Experimental results

[measured] EuB6 (Pm-3m, CaB6 type): Curie temperature = 14 K
[measured] Tb (ferromagnetic to helical): Curie temperature = 219 K
[measured] Tb (helical to ferromagnetic): Curie temperature = 220 K
[measured] Co0.4Zn0.6Fe2O4 (approximate): Curie temperature = 380 K